Reported measurements

[experimental] YbFe4Sb12 (filled skutterudite): Curie-Weiss temperature = 40 K
[experimental] FeCO3 (R-3c): Curie-Weiss temperature = -14 K
[experimental] CePdSi3 (I4mm, BaNiSn3 type): Curie-Weiss temperature = -26 K
[experimental] FeSO4: Curie-Weiss temperature = -39 K
[experimental] Dy (hexagonal, in the basal plane): Curie-Weiss temperature = 169 K
[experimental] CeRu2Si2: Curie-Weiss temperature = -11 K
[experimental] EuFe4As12 (Im-3, filled skutterudite, non-linear inverse susceptibility): Curie-Weiss temperature = 46 K
[experimental] Fe0.009Au0.991 (approximate, spin-glass alloy): Curie-Weiss temperature = -2 K
[experimental] NdRhSn (Fe2P type): Curie-Weiss temperature = 12 K
[experimental] TbH3: Curie-Weiss temperature = -7 K
[experimental] Bi0.5Sr0.4Pb0.1Fe0.5Cr0.25Nb0.25O3 (ceramic, double perovskite, after increased pre-sintering): Curie-Weiss temperature = 448 K
[experimental] PuRh3 (Pm-3m, AuCu3 type): Curie-Weiss temperature = -63 K
[experimental] Mn0.013Cu0.987 (approximate, spin-glass alloy): Curie-Weiss temperature = 0 K
[experimental] LiVO2 (R-3m, fit above 500 K transition, paramagnetic phase): Curie-Weiss temperature = -1800 K
[experimental] LaTi0.4Co0.6O3: Curie-Weiss temperature = -100 K
[experimental] BaCo2(AsO4)2 (R-3, Curie-Weiss fit above 150 K, in the basal plane): Curie-Weiss temperature = 35 K
[experimental] DyAu2Si2: Curie-Weiss temperature = -3.6 K
[experimental] Pt0.995Mn0.005 (dilute spin glass alloy, fit above freezing temperature, for Mn): Curie-Weiss temperature = -0.2 K
[experimental] NpOs2 (Fd-3m): Curie-Weiss temperature = -110 K
[experimental] CsMn0.91Ni0.09F3: Curie-Weiss temperature = -90 K
[experimental] Mn0.103Cu0.897 (approximate, spin-glass alloy): Curie-Weiss temperature = 6 K
[experimental] ErCoSn (Pnma, TiNiSi type): Curie-Weiss temperature = 0 K
[experimental] Ce(Ni0.935Pd0.065)2Ge2 (tetragonal, Curie-Weiss fit 150-300 K): Curie-Weiss temperature = -118 K
[experimental] Ho0.75Pr0.25Al2: Curie-Weiss temperature = 24 K
[experimental] CrSi: Curie-Weiss temperature = -1990 K
[experimental] Yb0.91Fe4Sb12 (filled skutterudite): Curie-Weiss temperature = 57.7 K
[experimental] Mn2GeO4 (Pnma, orthorhombic): Curie-Weiss temperature = -162 K
[experimental] U3Bi4: Curie-Weiss temperature = 110 K
[experimental] PrCrO3: Curie-Weiss temperature = -133 K
[experimental] NdNi2Sn2: Curie-Weiss temperature = -40 K
[experimental] CeB6 (Pm-3m, CaB6 type): Curie-Weiss temperature = -62 K
[experimental] FeF2: Curie-Weiss temperature = -117 K